Reported measurements

composition & method & Young's modulus [GPa] \\
\hline
Si (polycrystal) & experiment & 161 \\
Al2O3 (R-3c, α) & experiment & 392 \\